Values from experiment

Experiments find that Na3FeP8O23 (P4132) has a unit cell of a = 11.915 Å.

Experiments find that TiAu2 has a unit cell of c = 8.538 Å.

Experiments find that MgCu2 (Fd-3m, cubic Laves, MgCu2 type) has a unit cell of a = 7.05 Å.

Experiments find that ThHg3 (disordered hcp, approximate composition, varies between samples) has a unit cell of a = 3.38 Å, c = 4.72 Å.

Experiments find that Rh0.7Mn0.3 (Fm-3m, α (fcc), quenched from 1300 °C) has a unit cell of a = 3.83 Å.

Experiment gives Hf2PbC (MAX phase) a unit cell of c = 14.46 Å.

Experiment gives Br2 (A14 (I2 type), Bmab setting, 123 K) a unit cell of a = 6.68 Å, b = 8.74 Å, c = 4.49 Å.

Experiment gives Ga2Te3 (F-43m, sphalerite, 298 K) a unit cell of a = 5.899 Å.

Experiments find that CeSb (Fm-3m, NaCl type) has a unit cell of a = 6.411 Å.

Experiments find that CoSi (cubic) has a unit cell of a = 4.44 Å.

Experiment gives Hg3Te2Cl2 (cubic) a unit cell of a = 9.326 Å.

Experiment gives Nb0.3Hf0.7 (cubic, quenched from 1000 C) a unit cell of a = 3.44 Å.

Experiments find that Mg1.8Si (P63, β′, needle precipitate in Al alloy) has a unit cell of a = 7.15 Å, c = 4.05 Å.

Experiments find that CeOBiS2 has a unit cell of c = 13.57 Å.

Experiment gives Ca5(PO4)3Cl (apatite) a unit cell of a = 9.629 Å, c = 6.777 Å.

Experiment gives Sm (hexagonal) a unit cell of a = 3.621 Å, c = 26.25 Å.

Experiment gives Nb3As (P42/n, Ti3P type) a unit cell of a = 10.289 Å, c = 5.191 Å.

Experiments find that TlBF4 (orthorhombic) has a unit cell of a = 9.489 Å, b = 5.822 Å, c = 7.415 Å.

Experiment gives K2MnF6 (P63mc, hexagonal) a unit cell of a = 5.7 Å.

Experiment gives Gd0.7Pr0.3Co5 (P6/mmm, polycrystal, CaCu5 type) a unit cell of a = 4.985 Å, c = 3.969 Å.

Experiment gives CdSe (P63mc, wurtzite, 298 K) a unit cell of a = 4.298 Å, c = 7.002 Å.

Experiment gives NaBrO3 (303 K) a unit cell of a = 6.707 Å.

Experiment gives Dy2O2SO4 (powder, orthorhombic) a unit cell of c = 12.79 Å.

Experiment gives Na4BeAlSi4O12Cl (beryllosodalite, tetragonal) a unit cell of a = 8.583 Å, c = 8.817 Å.

Experiment gives AgCl a unit cell of a = 5.514 Å.

Experiments find that Na2CdGe2S6 (monoclinic) has a unit cell of a = 7.312 Å.

Experiments find that Cd5(PO4)3OH (apatite) has a unit cell of a = 9.33 Å, c = 6.64 Å.

Experiment gives AuSn (NiAs type) a unit cell of a = 4.323 Å, c = 5.523 Å.

Experiment gives Zr0.61Rh0.285O0.105 (Fd-3m, E9_3) a unit cell of a = 12.408 Å.

Experiment gives HI (face-centred tetragonal, face-centred cell, 4 molecules, 4.2 K) a unit cell of a = 5.987 Å.

Experiment gives FePO4 (P6222, hexagonal) a unit cell of a = 5.17 Å, c = 11.37 Å.

Experiment gives Ag8GeTe6 (γ, cubic) a unit cell of a = 11.566 Å.